Experiments find that Ge (Fd-3m, diamond) has an elastic constant C12 of 49 GPa.